Pr (0 K) | lab-measured | shear modulus 15 GPa
LiBr (Fm-3m, polycrystal, NaCl structure, Voigt-Reuss-Hill average of single-crystal constants, 298 K) | lab-measured | shear modulus 15.02 GPa
Al2O3 (R-3c, ceramic, corundum, 0% porosity, 298 K) | lab-measured | shear modulus 163.16 GPa
Ti (P63/mmc, α, hcp, shear in (0002) plane, along [11-20], 298 K) | lab-measured | shear modulus 46 GPa
Mg2SiO4 (beta) | lab-measured | shear modulus 114 GPa
RbBr (Fm-3m, rock salt, Hill average of single-crystal constants, 295 K) | lab-measured | shear modulus 6.46 GPa
C (Fd-3m, diamond, Voigt-Reuss-Hill average) | lab-measured | shear modulus 535 GPa
Ca3Fe2Si3O12 (Ia-3d, andradite, garnet, 96 mol% andradite, 298 K) | lab-measured | shear modulus 90 GPa
BaF2 (Fm-3m) | lab-measured | shear modulus 25.2 GPa
Cu0.706Zn0.294 (annealed, 298 K) | lab-measured | shear modulus 37 GPa
Au (fcc, maximum over crystal directions) | lab-measured | shear modulus 42 GPa
V (300 K) | lab-measured | shear modulus 47 GPa
Mg1.8Fe0.2SiO4 (Fd-3m, ringwoodite, hydrous, about 1 wt% H2O; VRH average, 298 K) | lab-measured | shear modulus 103 GPa
SiO2 (quartz, literature value used as rock-model input) | lab-measured | shear modulus 44.6 GPa
Ca10Mg2Al4(SiO4)5(Si2O7)2(OH)4 (vesuvianite, isotropic average, 298 K) | lab-measured | shear modulus 55.5 GPa
LiNbO3 (trigonal, Hill average of single-crystal constants, adiabatic, 293 K) | lab-measured | shear modulus 66.2 GPa
Au (single-crystal modulus for specimen axis along the given direction, along [100]) | lab-measured | shear modulus 40.21 GPa
Ti (80 K) | lab-measured | shear modulus 49.7 GPa
(Mg0.91Fe0.09)2SiO4 (Fd-3m, ringwoodite (γ), aggregate average) | lab-measured | shear modulus 120 GPa
Fe3Al2Si3O12 (Ia-3d, garnet, 298 K) | lab-measured | shear modulus 98 GPa
Al2O3 (ceramic, nominal 99.9% Al2O3, typical value, 298 K) | lab-measured | shear modulus 158 GPa
Al2BeO4 (chrysoberyl, isotropic average, 298 K) | lab-measured | shear modulus 160 GPa
Mg (hexagonal, in the basal plane) | lab-measured | shear modulus 16.76 GPa
Pt (Fm-3m, fcc (A1)) | lab-measured | shear modulus 60.8 GPa